Measured properties

## Cu (Fm-3m, fcc, limit for highest purity, annealed, 273 K)
Measured results
resistivity: 1.6 μΩ cm

## La1.88Sr0.12CuO4 (ab-plane, normal state, in the basal plane, 100 K)
Measured results
resistivity: 350 μΩ cm

## Fe (average value)
Measured results
resistivity: 10 μΩ cm

## Os (polycrystal, 973.2 K)
Measured results
resistivity: 30 μΩ cm

## Cu0.854Zn0.146 (0% cold work, from relative conductivity)
Measured results
resistivity: 4.5 μΩ cm

## W
Measured results
resistivity: 5.7 μΩ cm

## Ir0.058Pd0.942 (composition converted from weight percent Ir)
Measured results
resistivity: 23 μΩ cm

## Fe0.9905Ni0.0095 (300 K)
Measured results
resistivity: 12 μΩ cm

## Cs
Measured results
resistivity: 20 μΩ cm

## Mo (electrode-grade molybdenum, 1773 K)
Measured results
resistivity: 43 μΩ cm

## Pd (conductivity, very pure, 273 K)
Measured results
resistivity: 10 μΩ cm

## Cr3Si (Pm-3n, A15)
Measured results
resistivity: 46 μΩ cm

## Cu0.2281Pd0.7719 (273 K)
Measured results
resistivity: 37 μΩ cm

## Gd (300 K)
Measured results
resistivity: 141 μΩ cm

## Pa
Measured results
resistivity: 19 μΩ cm

## Mo3Si (Pm-3n, A15)
Measured results
resistivity: 22 μΩ cm

## Fe0.5Co0.5 (303 K)
Measured results
resistivity: 5.8 μΩ cm

## Mo2B (I4/mcm, CuAl2 type)
Measured results
resistivity: 40 μΩ cm

## Au0.911Pd0.089 (polycrystal, 293 K)
Measured results
resistivity: 5.3 μΩ cm

## Na (370.25 K)
Measured results
resistivity: 6.8 μΩ cm

## Cu (hard (cold-worked) metal, 293 K)
Measured results
resistivity: 1.7 μΩ cm

## Co2MnGe (film, Heusler, 298 K)
Measured results
resistivity: 113 μΩ cm

## Pt (ideal part, residual resistivity excluded, 273 K)
Measured results
resistivity: 9.8 μΩ cm

## ZrC (80 K)
Measured results
resistivity: 45 μΩ cm

## Ga (at standard temperature, along a)
Measured results
resistivity: 17 μΩ cm

## As
Measured results
resistivity: 26 μΩ cm

## UAsS (P4/nmm, PbFCl type, in the basal plane, 300 K)
Measured results
resistivity: 270 μΩ cm

## Po (α, 298 K)
Measured results
resistivity: 42 μΩ cm

## CoSi2 (bulk material, depends strongly on preparation)
Measured results
resistivity: 13 μΩ cm

## WTe2 (298 K)
Measured results
resistivity: 2000 μΩ cm

## W (approximate, 293 K)
Measured results
resistivity: 5.5 μΩ cm

## CoSi2 (Fm-3m, film, CaF2 type, epitaxial film on Si)
Measured results
resistivity: 10 μΩ cm